{"formula": "(NPCl2)4 (P42/n)", "source": "experimental", "density [g/cm³]": 2.18}
{"formula": "KB(CN)4 (tetragonal, calculated from X-ray cell)", "source": "experimental", "density [g/cm³]": 1.479}
{"formula": "MoF6 (body-centred cubic, 278 K)", "source": "experimental", "density [g/cm³]": 2.88}
{"formula": "Cu2MnGeSe4 (orthorhombic, calculated from lattice parameters)", "source": "experimental", "density [g/cm³]": 5.29}
{"formula": "MgAl2O4 (Fd-3m, spinel, natural gem mineral)", "source": "experimental", "density [g/cm³]": 3.6}
{"formula": "Sr2Ga2GeOS6 (tetragonal, calculated from lattice parameters)", "source": "experimental", "density [g/cm³]": 3.631}
{"formula": "K3Bi (P63/mmc, hexagonal, calculated from crystal structure)", "source": "experimental", "density [g/cm³]": 2.98}
{"formula": "NH4Fe(SO4)2(H2O)12 (alum)", "source": "experimental", "density [g/cm³]": 1.72}
{"formula": "Cs2CrO4 (orthorhombic, 298 K)", "source": "experimental", "density [g/cm³]": 4.237}
{"formula": "Tl (close-packed hexagonal, 293 K)", "source": "experimental", "density [g/cm³]": 11.85}
{"formula": "Al10Co17Fe34Mo5Ni34 (fcc)", "source": "experimental", "density [g/cm³]": 7.95}
{"formula": "Al4(SO4)(OH)10(H2O)5 (felsöbányaite)", "source": "experimental", "density [g/cm³]": 2.33}
{"formula": "Co(NH3)6Cl3", "source": "experimental", "density [g/cm³]": 1.707}
{"formula": "MnS2 (Pa-3, hauerite, specific gravity of mineral)", "source": "experimental", "density [g/cm³]": 3.5}
{"formula": "Fe (approximate, rounded value)", "source": "experimental", "density [g/cm³]": 7.8}
{"formula": "NiFe2O4 (Fd-3m, inverse spinel, 298 K)", "source": "experimental", "density [g/cm³]": 5.37}